As measured, SrF2 (Fm-3m, fluorite, F1u mode) is found to have a zone-centre LO phonon of 391 cm⁻¹.
As measured, GaN (P63mc, wurtzite, low temperature) is found to have a zone-centre LO phonon of 726 cm⁻¹.